Reported measurements

## YC2 (for C-C)
Measured results
bond length: 1.275 Å

## ZrS2 (CdI2 type, for Zr-S)
Measured results
bond length: 2.58 Å

## VO2 (P21/c, shortest V=O bond, others longer, for V-O)
Measured results
bond length: 1.76 Å

## Zn (for Zn-Zn)
Measured results
bond length: 2.67 Å

## CsPd2F5 (Imma, orthorhombic, octahedral Pd site, equatorial, for Pd-F)
Measured results
bond length: 2.164 Å

## Mg2(PO4)F (mean over PO4 tetrahedra, for P-O)
Measured results
bond length: 1.539 Å

## La0.8Mo6Se8 (R-3, rhombohedral, shortest intracluster distance, within Mo3 triangle, for Mo-Mo)
Measured results
bond length: 2.682 Å

## K3IO5 (P4/ncc, powder, fifth I-O bond, for I-O)
Measured results
bond length: 1.78 Å

## VO2 (rutile type, the other two bonds of the octahedron, for V-O)
Measured results
bond length: 1.933 Å

## K3Mn(CN)6 (P21/c, MDO2 monoclinic, K(1)-N(1), shortest K-N, for K-N)
Measured results
bond length: 2.765 Å

## ErFeO3 (Pnma, powder, orthorhombic perovskite, Pbnm setting, shortest Fe-O, to O(2), for Fe-O)
Measured results
bond length: 2.004 Å

## Na3(PO2NH)3(H2O)4 (P21/c, for P-N)
Measured results
bond length: 1.68 Å

## YF3 (Pnma, YF3 type, average over 9 neighbours, for Y-F)
Measured results
bond length: 2.32 Å

## Nb3Au (Pm-3n, A15, for Nb-Nb)
Measured results
bond length: 2.6 Å

## ZnGeO3 (R-3, ilmenite type, high-pressure phase, for Ge-O)
Measured results
bond length: 1.866 Å

## Ba(B(OH)4)2(H2O) (mean over BO4 tetrahedra, for B-O)
Measured results
bond length: 1.479 Å

## Xe (Fm-3m, fcc, for Xe-Xe)
Measured results
bond length: 4.35 Å

## SnS (mean over 3-coordinate Sn(II), for Sn-S)
Measured results
bond length: 2.66 Å

## Pt(NH3)4(TcO4)2 (P-1, for Pt-N)
Measured results
bond length: 2.05 Å

## Ba4Sb4Se11 (one of two distinct Se-Se pairs, for Se-Se)
Measured results
bond length: 2.368 Å

## BPS4 (orthorhombic, for P-S)
Measured results
bond length: 2.16 Å

## ZrOS (P213, for Zr-S)
Measured results
bond length: 2.61 Å

## Cs2SeCl6 (Fm-3m, for Se-Cl)
Measured results
bond length: 2.41 Å

## Ni2SiO4 (Fd-3m, γ (spinel), octahedral site, at 1 bar, for Ni-O)
Measured results
bond length: 2.063 Å

## LiEu3O4 (Pnma, shortest distance at Eu2+ site Eu(2), for Eu-O)
Measured results
bond length: 2.54 Å

## CaSnSi3O9(H2O)2 (Pnna, stokesite, octahedral SnO6, for Sn-O)
Measured results
bond length: 2.033 Å

## (NH4)2TeCl6 (cubic, for Te-Cl)
Measured results
bond length: 2.54 Å

## Si (for Si-Si)
Measured results
bond length: 2.346 Å

## Nd (α, La type, for Nd-Nd, 298 K)
Measured results
bond length: 3.628 Å

## LaGe2 (I41/amd, α-ThSi2 type, for Ge-Ge)
Measured results
bond length: 2.38 Å

## Se (amorphous, average nearest-neighbour distance in glass, for Se-Se)
Measured results
bond length: 2.36 Å

## MnAlF5 (Ama2, longer of two Mn-F distances, for Mn-F)
Measured results
bond length: 2.09 Å